Reported measurements

Be (P63/mmc, hcp, average of several determinations, 298 K) by measurement -> unit cell a = 2.286 Å, c = 3.584 Å
Na0.52Ca0.48Al1.48Si2.52O8 (andesine (high temperature)) by measurement -> unit cell a = 8.176 Å, c = 7.107 Å
CuAlTe2 (I-42d, chalcopyrite) by measurement -> unit cell a = 5.93 Å
(NH4)2SO4 (orthorhombic) by measurement -> unit cell a = 5.982 Å, b = 10.621 Å, c = 7.776 Å
Y2Co3Ge5 (U2Co3Si5 type) by measurement -> unit cell a = 9.642 Å, b = 11.79 Å, c = 5.707 Å
Au0.47Mn0.53 (tetragonal, 47 at.% Au, 379 K) by measurement -> unit cell a = 3.235 Å
BaBAsO5 by measurement -> unit cell a = 7.291 Å
Sr3SnO (Pm-3m, perovskite type) by measurement -> unit cell a = 5.12 Å
LaI3 (orthorhombic) by measurement -> unit cell a = 4.396 Å, b = 13.97 Å, c = 10.1 Å
Pd0.17Zn0.83 (gamma-brass type) by measurement -> unit cell a = 9.07 Å
Bi2Sr2Ho1.64Ce0.36Cu2O10 (P4/nmm) by measurement -> unit cell a = 3.84 Å, c = 17.86 Å
CsN3 (I4/mcm) by measurement -> unit cell a = 6.541 Å, c = 8.091 Å
Dy2Fe9Al8 (R-3m, Th2Zn17 type) by measurement -> unit cell a = 8.77 Å, c = 12.64 Å
TlBa2NdCu2O7 (1212) by measurement -> unit cell a = 3.91 Å, c = 12.492 Å
Cd(O2)0.88(OH)0.24 (Pa-3, powder, pyrite type) by measurement -> unit cell a = 5.273 Å
NH4I (Fm-3m, NaCl type, above -14 C) by measurement -> unit cell a = 7.244 Å